By experiment, one obtains for Na2BeF4 (orthorhombic) a melting point of 575 °C. Measurements on Mg(ClO4)2(H2O)6 yield a melting point of 185 °C. By experiment, one obtains for Nd2S3 a melting point of 2010 °C. Measurements on Mn5Si3 yield a melting point of 1280 °C. Measurements on CsO2 yield a melting point of 557 °C. Measurements on PbSe (clausthalite, congruent) yield a melting point of 1076 °C. By experiment, one obtains for CsCrCl3 a melting point of 718 °C. By experiment, one obtains for Pu a melting point of 638.5 °C.